## Mg(BO2)2(H2O)3 (at 589 nm, pinnoite, along c)
Measured results
refractive index: 1.6

## NaAlSi2O6 (C2/c, at 589 nm, jadeite, natural crystal, greatest principal value)
Measured results
refractive index: 1.7

## KNO3 (at 253 nm, greatest principal value)
Measured results
refractive index: 1.7

## Ge (amorphous, film, evaporated, low-energy (long-wavelength) limit)
Measured results
refractive index: 4

## SiC (at 10100 nm, hexagonal, in the basal plane)
Measured results
refractive index: 0.89

## Fe2(OH)2(SO4)2(H2O)7 (at 589 nm, hohmannite, middle principal value)
Measured results
refractive index: 1.6

## Mg(BO2)2(H2O)3 (P42/m, at 589 nm, pinnoite, along c)
Measured results
refractive index: 1.6

## KNbO3 (at 633 nm, orthorhombic, greatest principal value)
Measured results
refractive index: 2.3